| compound | Vickers hardness [GPa], experimental |
|---|---|
| SiO2 (amorphous, fused silica, 200 gf load) | 8.5 |
| TiB2 (ceramic, hot-pressed at 1800 C, >97% dense, 9.8 N load, 1173 K) | 8.5 |
| Mg (hcp, Meyer hardness, 1.08 HV, load about 2 N) | 0.32 |
| TiC0.59 (ceramic, microhardness, annealed, ordered, grain size doubled) | 18 |
| ZrC ((100) face, Meyer hardness, 1.08 HV, load about 2 N) | 24 |
| TiB2 (P6/mmm, C32) | 30 |
| ZrO2 (polycrystal) | 13 |
| BN (F-43m, cubic) | 66 |
| Al2SiO4F2 (Pnma, topaz) | 16 |
| (Ti0.8Mo0.2)2AlC (polycrystal) | 5.5 |